- ZrAl: unit cell (experimental) a = 3.359 Å, b = 10.887 Å, c = 4.274 Å
- Co0.5LiGe1.5O4 (spinel): unit cell (experimental) a = 8.204 Å